{"formula": "Si (intrinsic silicon, component via neutral vacancies, for B)", "source": "experimental", "activation energy of diffusion [eV]": 3.46}
{"formula": "Fe (dilute, paramagnetic range below 911 C, for S, 1033 to 1184 K)", "source": "experimental", "activation energy of diffusion [eV]": 2.1645}
{"formula": "NaCl (vacancy migration plus formation part, for Na)", "source": "experimental", "activation energy of diffusion [eV]": 1.8}
{"formula": "MgO (given as impurity migration energy, for Sr)", "source": "experimental", "activation energy of diffusion [eV]": 2.91}
{"formula": "Si (from oxygen reorientation (annealing) rate, for O)", "source": "experimental", "activation energy of diffusion [eV]": 2.56}
{"formula": "Ni (above the Curie point, best fit to collected data, for H)", "source": "experimental", "activation energy of diffusion [eV]": 0.42}
{"formula": "Ag (fcc, for Ag)", "source": "experimental", "activation energy of diffusion [eV]": 1.89}
{"formula": "Ge (interstitial diffusion as singly charged ion, for Li)", "source": "experimental", "activation energy of diffusion [eV]": 0.57}
{"formula": "Si (substitutional carbon, for C)", "source": "experimental", "activation energy of diffusion [eV]": 3.1}
{"formula": "YBa2Cu3O7 (orthorhombic, approximate value, oxygen-deficient O7-delta, for O)", "source": "experimental", "activation energy of diffusion [eV]": 1.3}
{"formula": "NaCl (intrinsic range, single-vacancy part (vacancy-pair contribution subtracted), for Cl)", "source": "experimental", "activation energy of diffusion [eV]": 1.92}
{"formula": "Ge (for Te, 1023 to 1173 K)", "source": "experimental", "activation energy of diffusion [eV]": 2.43}
{"formula": "Bi2O3 (pseudocubic (tetragonal), for Bi, 983 to 1053 K)", "source": "experimental", "activation energy of diffusion [eV]": 2}
{"formula": "Si (for Al, 1373 to 1673 K)", "source": "experimental", "activation energy of diffusion [eV]": 3.5}
{"formula": "ZrO2 (ceramic, monoclinic, bulk diffusion in nanocrystalline pellet, 95-97% dense, for O)", "source": "experimental", "activation energy of diffusion [eV]": 2.29}
{"formula": "Si (neutral-vacancy component, for Sb)", "source": "experimental", "activation energy of diffusion [eV]": 3.65}
{"formula": "Ag0.524Zn0.476 (β, tracer self-diffusion, for Ag, 673 to 883 K)", "source": "experimental", "activation energy of diffusion [eV]": 0.76321}
{"formula": "Si (interstitial oxygen, intrinsic diffusion at high temperatures, for O)", "source": "experimental", "activation energy of diffusion [eV]": 2.5}
{"formula": "InSb (for Au, 413 to 783 K)", "source": "experimental", "activation energy of diffusion [eV]": 0.32}
{"formula": "CdTe (for Cd, 923 to 1173 K)", "source": "experimental", "activation energy of diffusion [eV]": 2.67}
{"formula": "In0.99Zr0.01O1.505 (for O)", "source": "experimental", "activation energy of diffusion [eV]": 1.8}
{"formula": "Y (α, for C, 1508 to 1733 K)", "source": "experimental", "activation energy of diffusion [eV]": 1.2749}
{"formula": "Ta (for C, 463 to 2953 K)", "source": "experimental", "activation energy of diffusion [eV]": 1.6739}
{"formula": "Nb (Im-3m, bcc, for N)", "source": "experimental", "activation energy of diffusion [eV]": 1.5091}